{"formula": "Al2O3 (at 589 nm, α (corundum), along c)", "source": "measured", "refractive index": 1.762}
{"formula": "NiSO4(H2O)6 (at 486 nm, retgersite (tetragonal, α), along c)", "source": "measured", "refractive index": 1.493}
{"formula": "CuFe2(AsO4)2(OH)2(H2O)4 (P21/c, at 589 nm, arthurite, greatest principal value)", "source": "measured", "refractive index": 1.806}
{"formula": "Cu2Mg2(PO4)2(OH)2(H2O)5 (C2/c, at 589 nm, nissonite, middle principal value)", "source": "measured", "refractive index": 1.62}
{"formula": "Na1.6Li0.3Al10.7O17 (R-3m, film, β''-Al2O3 type, single-crystal film, in the basal plane)", "source": "measured", "refractive index": 1.687}
{"formula": "Be3Al2Si6O18 (at 589 nm, beryl, synthetic, pink core and green rind, probably Cr and Mn doped, in the basal plane)", "source": "measured", "refractive index": 1.564}
{"formula": "CuSO4(H2O)5 (at 589 nm, chalcanthite, triclinic, greatest principal value)", "source": "measured", "refractive index": 1.5435}
{"formula": "MnFe2(PO4)2(OH)2(H2O)8 (P-1, at 589 nm, laueite, greatest principal value)", "source": "measured", "refractive index": 1.682}